Values from experiment

composition	melting point (experimental) [°C]
Ag2Se (Pm-3m, α, CsCl type)	897
Al2O3 (powder, purity above 99 wt%)	2040
Sb	631
CsMnF3	780
Y (P63/mmc, hcp)	1522
CuAlP2Se6 (trigonal, incongruent)	537
S (γ-S8 (monoclinic))	107
CoMo (incongruent)	1500
K2FeSi5O12 (leucite type, incongruent)	900
Na2B4O7(H2O)10 (borax, when heated rapidly)	75
Bi2O3 (orthorhombic, yellow)	820
Re (hexagonal close-packed)	3170